Laboratory data

Q: What ferroelectric Curie temperature has been measured for BiFeO3 (approximate)?
A: 1120 K.

Q: What ferroelectric Curie temperature has been measured for PbZr0.52Ti0.48O3 (film, tetragonal perovskite, sputtered 0.3 um film)?
A: 818 K.

Task: give the experimental result for Cd0.9Zn0.1Te.
Answer: ferroelectric Curie temperature 393 K

Task: give the experimental result for (NH4)2SO4 (orthorhombic).
Answer: ferroelectric Curie temperature 223 K

Q: What ferroelectric Curie temperature has been measured for LiTaO3 (congruent composition, Li/Ta = 0.942)?
A: 874 K.

Q: What ferroelectric Curie temperature has been measured for PbFe0.5Nb0.5O3 (ceramic, perovskite, modified with 1 wt% MnO2, on cooling)?
A: 370 K.

Q: What ferroelectric Curie temperature has been measured for PbBi2Ta2O9 (ceramic, orthorhombic)?
A: 703 K.

Q: What ferroelectric Curie temperature has been measured for Ba6Ti2Nb8O30 (P4bm)?
A: 505 K.

Q: What ferroelectric Curie temperature has been measured for Ni3B7O13I (boracite, approximate, coupled ferroelectric-ferromagnetic-ferroelastic transition)?
A: 62 K.

Task: give the experimental result for Pb(Zn0.31Nb0.62Ti0.07)O3 (tetragonal to cubic transition, relaxor, approximate).
Answer: ferroelectric Curie temperature 440 K

Q: What ferroelectric Curie temperature has been measured for Mn3B7O13Cl (boracite, cubic -43m to orthorhombic mm2 transition)?
A: 680 K.

Q: What ferroelectric Curie temperature has been measured for PbCuSO4(OH)2 (P21/m, linarite, simultaneous with helical magnetic ordering)?
A: 2.8 K.

Task: give the experimental result for LiNbO3 (3.3 mol% MgO-doped, stoichiometric).
Answer: ferroelectric Curie temperature 1480 K

Task: give the experimental result for CsH2PO4 (extrapolated onset).
Answer: ferroelectric Curie temperature 149 K

Task: give the experimental result for TbMnO3 (Pnma, GdFeO3 type perovskite, approximate, onset of spontaneous polarisation with cycloidal spin order).
Answer: ferroelectric Curie temperature 28 K

Q: What ferroelectric Curie temperature has been measured for KTiOAsO4 (along a)?
A: 1150 K.

Task: give the experimental result for Nd0.5Y0.5MnO3 (approximate, onset of cycloidal spin order).
Answer: ferroelectric Curie temperature 24 K

Q: What ferroelectric Curie temperature has been measured for BaTiO3 (extrapolated onset)?
A: 398 K.

Task: give the experimental result for Pb0.85Ge0.15Te (rock-salt).
Answer: ferroelectric Curie temperature 300 K

Q: What ferroelectric Curie temperature has been measured for Nd0.45Y0.55MnO3 (approximate, onset of cycloidal spin order)?
A: 24 K.

Task: give the experimental result for KNbO3.
Answer: ferroelectric Curie temperature 683 K

Q: What ferroelectric Curie temperature has been measured for SbSI0.51Br0.49?
A: 188 K.

Task: give the experimental result for LuFeO3 (P63cm, film, hexagonal, nonpolar to polar transition).
Answer: ferroelectric Curie temperature 1050 K

Task: give the experimental result for Cd2Nb2O7 (ceramic, pyrochlore, approximate, diffuse dielectric anomaly).
Answer: ferroelectric Curie temperature 180 K

Q: What ferroelectric Curie temperature has been measured for Ba0.75Ca0.25TiO3 (ceramic, at 1 kHz, on heating, sintered at 1400 C)?
A: 387 K.

Task: give the experimental result for BiFeO3 (rhombohedrally distorted perovskite, approximate).
Answer: ferroelectric Curie temperature 1080 K

Task: give the experimental result for Pb3Fe2WO9 (perovskite, relaxor).
Answer: ferroelectric Curie temperature 178 K

Q: What ferroelectric Curie temperature has been measured for NaNO2 (ferroelectric to antiferroelectric transition; paraelectric above 438 K)?
A: 436 K.

Q: What ferroelectric Curie temperature has been measured for LiTaO3?
A: 891 K.

Task: give the experimental result for Ge0.74Sn0.26Te (rhombohedral to cubic NaCl transition, approximate).
Answer: ferroelectric Curie temperature 520 K

Q: What ferroelectric Curie temperature has been measured for Ca2B6O11(H2O)5?
A: 270 K.

Task: give the experimental result for SbSI0.35Br0.65 (first-order transition, approximate, in darkness).
Answer: ferroelectric Curie temperature 160 K